Experimental results

Experiments find that MgB2 (P6/mmm) has a unit cell of a = 3.08 Å, c = 3.52 Å.